Zr2Fe (Fd-3m, eta (unfilled Ti2Ni type)) was studied experimentally, and its unit cell equals a = 12.14 Å.
As measured, KMg3FeSi3O10F2 (trioctahedral mica, idealized formula) is found to have a unit cell of a = 5.329 Å, b = 9.23 Å, c = 10.219 Å.
As measured, SrSnO3 (powder, orthorhombic) is found to have a unit cell of a = 5.679 Å, b = 5.728 Å.
Yb0.39In0.02Co2.4Fe1.6Sb12 (Im-3, powder, filled skutterudite) was studied experimentally, and its unit cell equals a = 9.087 Å.
SiP2 (SiP2(r), GeAs2 type) was studied experimentally, and its unit cell equals c = 3.43 Å.
CaCu5 (P6/mmm, CaCu5 type, at 83.1 at.% Cu) was studied experimentally, and its unit cell equals a = 5.092 Å, c = 4.086 Å.
As measured, Ag8GeS6 (α, orthorhombic) is found to have a unit cell of a = 15.162 Å.
Tl2Ba2Ca2Cu3O10 (tetragonal) was studied experimentally, and its unit cell equals a = 3.85 Å, c = 35.6 Å.